Laboratory data

- K3Fe(CN)6 (P21/c, at 589 nm, monoclinic, greatest principal value): refractive index (lab-measured) 1.576
- Al2(PO4)(OH)3 (at 589 nm, augelite, least principal value): refractive index (lab-measured) 1.574
- ZnO (at 589 nm, zincite, in the basal plane): refractive index (lab-measured) 2.008
- CaCO3 (powder, average over directions): refractive index (lab-measured) 1.6
- LiClO4(H2O)3 (at 589 nm, least principal value): refractive index (lab-measured) 1.448
- Rb2Mn(SO4)2(H2O)6 (at 434 nm, middle principal value, 298 K): refractive index (lab-measured) 1.4907
- C (amorphous, film, at 600 nm, a-C, sputtered at 20 W): refractive index (lab-measured) 2.35
- K2PtCl6 (at 589 nm, cubic, approximate): refractive index (lab-measured) 1.825